Ti | measured | heat capacity 26.65 J/(mol K)
PbS (cubic, 273 K) | measured | heat capacity 50 J/(mol K)